Laboratory data

[lab-measured] K0.465Na0.465Li0.07Nb0.93Bi0.07O3 (ceramic, hot-pressed): static permittivity = 1000
[lab-measured] Al2O3 (ceramic, >99% Al2O3, mean of various manufacturers): static permittivity = 9
[lab-measured] Mg2Al4Si5O18 (ceramic, cordierite, at 8.5 GHz, density 2.44 g/cm3): static permittivity = 4.75
[lab-measured] SiO2 (amorphous, fused silica, rounded value): static permittivity = 4